Values from experiment

| compound | unit cell, experimental |
|---|---|
| Pb0.47Sn0.53Te (Fm-3m, NaCl structure) | a = 6.382 Å |
| Cu (from interpolated thermal expansion measurements, 613.7 K) | a = 3.635 Å |
| Nb2InC (P63/mmc) | a = 3.17 Å, c = 14.37 Å |
| BaCO3 (witherite) | b = 8.846 Å |
| Hg2PbI2S2 (P4/mbm) | a = 13.501 Å, c = 4.593 Å |
| Al2O3 (κ) | a = 4.834 Å, b = 8.31 Å, c = 8.937 Å |
| Tb2Ni15B9 (298 K) | a = 15.89 Å, b = 11.609 Å |
| Cu2ZnSiS4 (orthorhombic, wurtzite-derived) | c = 6.137 Å |